Experiments find that N2H6Cl2 (solid, 293 K) has a density of 1.4 g/cm³.
Experiment gives SrCa0.5U0.5O3 (perovskite, from unit-cell volume) a density of 6 g/cm³.